Experiments find that SnO (β) has a unit cell of a = 5.72 Å, b = 11.12 Å, c = 5 Å. Experiments find that CuAlSnSe4 (tetragonal) has a unit cell of a = 5.604 Å, c = 10.95 Å. Experiments find that Sm (α, hexagonal axes) has a unit cell of a = 3.621 Å, c = 26.25 Å. Experiments find that C60 (orthorhombic 3D polymer, 2D polymer recompressed at 15 GPa, 600 C) has a unit cell of a = 7.86 Å, b = 8.59 Å, c = 12.73 Å. Experiments find that Ag2.01S (Im-3m, powder, β, argentite type, 503 K) has a unit cell of a = 4.874 Å. Experiments find that CoSb3 (Im-3, skutterudite) has a unit cell of a = 9.04 Å. Experiment gives Na2.44V4P4O17(OH) a unit cell of a = 13.723 Å, b = 6.314 Å, c = 16.139 Å. Experiment gives Ta4AlC3 (P63/mmc, β) a unit cell of a = 3.09 Å, c = 23.7 Å. Experiments find that GdTiO3 (orthorhombic perovskite, Pbnm) has a unit cell of a = 5.403 Å, b = 5.701 Å, c = 7.674 Å. Experiments find that Mn2O3 (γ, tetragonal defect spinel) has a unit cell of a = 8.1 Å. Experiment gives MgSn(OH)6 (cubic) a unit cell of a = 7.77 Å. Experiments find that Ru2Si3 (orthorhombic, Ru2Si3 type) has a unit cell of a = 11.057 Å, b = 8.934 Å, c = 5.533 Å. Experiment gives Na6Pb4(SO4)6Cl2 (apatite, monoclinic, unique axis c) a unit cell of a = 19.62 Å, b = 9.81 Å, c = 7.14 Å. Experiments find that Sn3P4 (P4Sn3 type) has a unit cell of a = 4.431 Å. Experiments find that Hf5Ge3 (P63/mcm, D8_8) has a unit cell of a = 7.941 Å, c = 5.542 Å. Experiments find that MnFe4 (P63/mmc, A3 (hcp), not an equilibrium phase) has a unit cell of a = 2.53 Å, c = 4.079 Å. Experiments find that P2S5 (triclinic) has a unit cell of a = 9.18 Å, b = 9.19 Å, c = 9.07 Å. Experiments find that EuCO3 (orthorhombic) has a unit cell of a = 8.45 Å, b = 6.05 Å, c = 5.1 Å. Experiment gives RbTiF4 a unit cell of a = 7.868 Å, b = 7.843 Å, c = 13.22 Å. Experiment gives Cu2HgGeS4 (orthorhombic, high-temperature modification) a unit cell of c = 6.314 Å. Experiment gives Co3O4 (Fd-3m, spinel) a unit cell of a = 8.086 Å. Experiments find that FeSe (P63/mmc, NiAs type (B8)) has a unit cell of a = 3.63 Å, c = 5.92 Å. Experiment gives Hg3Sb2I4 (tetragonal) a unit cell of a = 21.22 Å, c = 8.09 Å. Experiments find that Cr2Ti (P63/mmc, MgZn2 type (C14), high-temperature form) has a unit cell of a = 4.932 Å, c = 7.961 Å. Experiment gives YTiO3 (GdFeO3-type orthorhombic perovskite, 298 K) a unit cell of a = 5.338 Å, b = 5.69 Å, c = 7.613 Å. Experiment gives Cs2WOCl5 (Fm-3m, K2PtCl6 type) a unit cell of a = 10.24 Å. Experiments find that KAlO2 (Fd-3m, cubic) has a unit cell of a = 7.69 Å. Experiment gives CaAl2Si2O8 (orthorhombic) a unit cell of a = 8.22 Å, b = 8.61 Å, c = 4.84 Å. Experiment gives Mn (α) a unit cell of a = 8.9 Å. Experiment gives PbO (massicot) a unit cell of a = 5.891 Å, b = 5.489 Å, c = 4.775 Å. Experiment gives ZrO2 (Fm-3m, cubic) a unit cell of a = 5.11 Å. Experiments find that Na2Zn3(SiO4)2 has a unit cell of a = 5.124 Å, b = 8.83 Å, c = 13.504 Å.